Values from experiment

[experimental] TaN: linear thermal expansion coefficient = 3.2 10⁻⁶/K